Laboratory data

Experiments find that CO2 (C2 type) has a unit cell of a = 5.63 Å. Experiment gives BaZn(SeO3)2 (monoclinic) a unit cell of a = 5.537 Å, b = 16.429 Å, c = 7.168 Å. Experiments find that LiAlSiO4 (high-quartz type) has a unit cell of a = 10.497 Å, c = 11.2 Å. Experiment gives Ca(OH)2 (P-3m1, portlandite) a unit cell of a = 3.58 Å, c = 4.89 Å. Experiments find that BaFe2As2 (orthorhombic, 5 K) has a unit cell of a = 5.616 Å, b = 5.571 Å, c = 12.943 Å. Experiment gives Sr2SiS4 (monoclinic) a unit cell of a = 8.248 Å, b = 6.64 Å, c = 6.556 Å. Experiment gives Na3MgBr(CO3)2 a unit cell of a = 14.2 Å. Experiment gives RhBi2 (arsenopyrite, 298 K) a unit cell of c = 7.01 Å. Experiments find that AuCd (β' (B19), stable below about 60 °C) has a unit cell of a = 4.764 Å, b = 3.154 Å, c = 4.864 Å. Experiments find that MoC (η, hexagonal, phase in sintered diamond-Mo composite) has a unit cell of a = 3 Å, c = 14.52 Å. Experiments find that NbC0.965 (cubic) has a unit cell of a = 4.469 Å. Experiments find that GaP (F-43m, zincblende) has a unit cell of a = 5.448 Å. Experiments find that Cr0.9978Mo0.0022 (polycrystal, 0.4 wt% Mo, 293 K) has a unit cell of a = 2.886 Å. Experiment gives Cd5(PO4)2GeO4 (silicocarnotite type) a unit cell of a = 6.734 Å, b = 15.107 Å, c = 10.21 Å. Experiment gives TiCo (cubic) a unit cell of a = 2.991 Å. Experiment gives NpCl4 (tetragonal) a unit cell of a = 8.27 Å, c = 7.47 Å.